Experimental results

Measurements on MgF2 (mean linear, averaged over directions, 313 K) yield a linear thermal expansion coefficient of 11 10⁻⁶/K.
Measurements on Os (polycrystal, 323 K) yield a linear thermal expansion coefficient of 4.8 10⁻⁶/K.
By experiment, one obtains for Al (293 to 673 K) a linear thermal expansion coefficient of 26.8 10⁻⁶/K.
By experiment, one obtains for Cr23C6 (Fm-3m, D8_4) a linear thermal expansion coefficient of 10.1 10⁻⁶/K.